Measured properties

| formula | linear thermal expansion coefficient [10⁻⁶/K], experimental |
|---|---|
| Si3N4 (ceramic, insulating substrate material) | 3 |
| Ga (orthorhombic (oC8), 298 K) | 18 |
| YGe2 (above polymorphic transformation, 773 to 1073 K) | 9.4 |
| SmBaCo2O5 (ceramic, in air, oxygen content 5+delta, 573 to 1073 K) | 22.8 |
| HfMgMo3O12 (orthorhombic) | 1.02 |
| SiO2 (amorphous, fused silica, approximate value) | 0.5 |
| U (Im-3m, γ, bcc) | 22.5 |
| CdS (hexagonal, in the basal plane) | 4.6 |
| NbC (cubic, 293 to 1073 K) | 6.9 |
| Mg (polycrystal, randomly oriented, mean of several measurements, 273 to 773 K) | 29 |
| Ba3Bi2(BO3)4 (along a, 973 K) | 32 |
| Al2O3 (273 to 1173 K) | 8.7 |
| SiO2 (amorphous, fused silica, 473 to 973 K) | 0.597 |
| SiC (ceramic, sintered and HIP-densified, 98% SiC, zero porosity, 303 to 1773 K) | 4.8 |
| KCoF3 (cubic, from smoothed lattice parameters, 294.6 K) | 12.5 |
| SiO2 (amorphous, fused silica, differential measurement combined with reference sample's absolute expansion, 298 to 363 K) | 0.589 |
| MgO (cubic, 298 to 573 K) | 13.8 |
| ZnO (P63mc, wurtzite, mean linear coefficient, alpha_1000) | 7.3 |
| PbTh(VO4)2 (β, zircon type, tetragonal, along a, 1173 K) | 15.9 |
| Pd (Fm-3m, fcc (A1)) | 10.64 |
| LiAlSi2O6 (β-spodumene, listed at 1200 °C, unclear if mean from room temperature) | 0.9 |
| La0.7Sr0.3MnO3 (oxygen-excess (3+δ), low-temperature range without chemical expansion, 298 to 773 K) | 14.2 |
| Tl (P63/mmc, α, 473 K) | 30 |
| BeO (ceramic, typical value, 293 to 1273 K) | 8.8 |
| GaPO4 (low cristobalite, orthorhombic, mean below transition to cubic phase, along a) | 18.5 |
| LaYO3 (doped with 10 mol% Sr, dry air) | 11.1 |
| SiO2 (β-quartz) | -0.5 |
| UO2 (Fm-3m, fluorite, mean up to 1270 K) | 10.1 |
| BaZr0.8Y0.2O3 (perovskite, oxygen-deficient (O3-delta), dry Ar, 303 to 1273 K) | 10.1 |
| Pt (mean, mostly over 0-100 C) | 8.94 |
| C (graphite, in the basal plane, 293 to 810 K) | -0.36 |
| Ir (300 K) | 6.45 |